Laboratory data

Researchers measured CuAl6(PO4)4(OH)8(H2O)5 (at 589 nm, turquoise, middle principal value) and found that its refractive index is 1.62.

Researchers measured C0.75H0.25 (amorphous, film, a-C:H, rf-PECVD) and found that its refractive index is 2.1.

When Mg3Al2Si3O12 (Ia-3d, at 589 nm, pyrope garnet) is measured, the refractive index is 1.72.

Researchers measured CaF2 (Fm-3m, at 8840 nm, fluorite) and found that its refractive index is 1.3308.

Researchers measured SiC (at 589 nm, least principal value) and found that its refractive index is 2.648.

When K2Mg5(Si2O5)6 (at 589 nm, middle principal value) is measured, the refractive index is 1.543.

Researchers measured (ZrO2)0.76(CaO)0.24 (at 633 nm, cubic) and found that its refractive index is 2.104.

When NaHSO3 (single listed value) is measured, the refractive index is 1.526.